Experiment gives K2YF5 a density of 3.1 g/cm³.
Experiments find that Te (518 K) has a density of 6.173 g/cm³.
Experiment gives RbBr (80 K) a density of 3.424 g/cm³.
Experiment gives Nd4.667S(SiO4)3 (hexagonal, calculated from X-ray cell) a density of 5.69 g/cm³.
Experiments find that SnO (P4/nmm, tetragonal, PbO (red) type) has a density of 6.25 g/cm³.
Experiments find that PbBiCu6O4(SeO3)4(OH)(H2O) (favreauite, calculated from X-ray cell, 100 K) has a density of 4.851 g/cm³.
Experiments find that KMgCl3(H2O)6 (carnallite, from specific gravity) has a density of 1.6 g/cm³.
Experiment gives Cr(NH3)4F2ClO4 (I41md, cis isomer) a density of 1.87 g/cm³.
Experiment gives MgI2(H2O)6 (monoclinic) a density of 2.353 g/cm³.
Experiment gives NiFe2O4 (Fd-3m, spinel, calculated from cell) a density of 5.368 g/cm³.
Experiment gives Sr0.19Pb1.81GeSe4 (cubic, calculated from X-ray cell) a density of 6.63 g/cm³.
Experiment gives Fe0.945O (wustite) a density of 5.728 g/cm³.
Experiments find that Mg2SiO4 (forsterite, Cr4+-doped laser crystal) has a density of 3.217 g/cm³.
Experiment gives Na3Zr1.833Si1.333P1.667O12 (rhombohedral NASICON, theoretical density from X-ray cell) a density of 3.196 g/cm³.
Experiment gives CsZr2(PO4)3 (directly measured density) a density of 3.72 g/cm³.
Experiment gives BeB12 a density of 2.342 g/cm³.